Laboratory data

Experiments find that LaFe0.99Zr0.01O3 (Pnma, powder, orthorhombic perovskite, X-ray density, 298 K) has a density of 6.6 g/cm³.
Experiment gives GdS2 a density of 5.9 g/cm³.
Experiments find that Al (specific gravity of solid metal) has a density of 2.7 g/cm³.
Experiments find that B4C (theoretical density for B12C3) has a density of 2.5 g/cm³.